Values from experiment

Measurements on Bi2Sr2Ca7Cu8O20 (film, 2278, approximate, underdoped single-crystal film, ozone annealed, oxygen content 20+x, 300 K) yield a resistivity of 600 μΩ cm.

By experiment, one obtains for Pb (residual resistivity subtracted, 100 K) a resistivity of 6.5 μΩ cm.